Experimental results

P3N5 (amorphous, film, plasma-deposited, independent of frequency, 298 K) | measured | static permittivity 4.4